Experimental results

| compound | Young's modulus [GPa], measured |
|---|---|
| Mg91Y5Mn4 (amorphous, metallic glass ribbon) | 30 |
| Ti (298 K) | 115 |
| MgO (ceramic, typical value) | 310 |
| Al (film, electron-beam evaporated, 0.5 um thick) | 65 |
| W (1273 K) | 344.5 |
| Ti2SC (polycrystal, hot-pressed, fully dense, about 6 vol% anatase impurity) | 316 |
| Fe60Ni20B20 (amorphous, 298 K) | 166 |
| Ni (298 K) | 221 |
| Ru (P63/mmc, hcp) | 413.8 |
| Fe4.9Cr2.1C3 (P63mc, M7C3 type, hexagonal, mean, primary carbide in cast iron, in the basal plane) | 305 |
| Y3Al5O12 (Ia-3d, garnet) | 283 |
| ZrC (face-centred cubic, 2473 K) | 310 |
| Zn | 105.49 |
| SiC (alpha, whisker, along its axis) | 483 |
| Al2O3 (R-3c, ceramic, corundum, 99.9% pure, 15-45 um grains) | 393 |
| C (Fd-3m, diamond, natural) | 1160 |
| Fe (polycrystal, alpha, annealed, commercial purity) | 206.84 |
| SiO2 (along c) | 97.2 |
| Al0.34Cr0.22Nb0.11Si0.11Ti0.22N (Fm-3m, film, NaCl type fcc, deposited at -100 V bias) | 350 |
| Ta (Im-3m, bcc) | 180 |
| In | 10.6 |
| SiC | 455 |
| Ti50Be40Zr10 (amorphous) | 106 |
| SiC (polycrystal, α, sublimed, 99.3% dense, 2000 um grains, 1673 K) | 459 |